Reported measurements

Ag (fcc, 293 K) | measured | density 10.49 g/cm³
Y3Al5O12 (Pr-doped) | measured | density 4.56 g/cm³
Al2O3 (R-3c, corundum, sapphire gemstone) | measured | density 4 g/cm³
ZrO2 | measured | density 5.9 g/cm³
LiMn(PO4) (lithiophilite, printed as specific gravity) | measured | density 3.34 g/cm³
Cu5FeS4 (Pbca, bornite, calculated from X-ray cell) | measured | density 5.07 g/cm³
CuBGeSe4 (tetragonal, experimental density) | measured | density 4.47 g/cm³
CsBaBr3 (Eu-doped) | measured | density 3.8 g/cm³
Ac (298 K) | measured | density 10 g/cm³
V (Im-3m, bcc, 298 K) | measured | density 5.96 g/cm³
NaAlSi2O6(H2O) (analcime, specific gravity of mineral) | measured | density 2.27 g/cm³
RbSmGeSe4 (orthorhombic, calculated from X-ray cell) | measured | density 4.95 g/cm³